As measured, BeF2 (amorphous, glass, 298 K) is found to have a formation enthalpy of -244.3 kcal/mol.